Sn (I41/amd, β, adiabatic, 301 K) | lab-measured | elastic constant C66 24 GPa